Laboratory data

| formula | melting point [°C], experimental |
|---|---|
| U (γ) | 1120 |
| Ag2GeTe3 (existence of the compound disputed) | 330 |
| TeBr4 (monoclinic) | 363 |
| Na4P2O7(H2O)10 | 80 |
| Co2Si (α, incongruent) | 1320 |
| ThC1.90 | 2640 |
| (HF)4(H2O) (solid) | -100 |
| Na3Hg (incongruent (peritectic)) | 34 |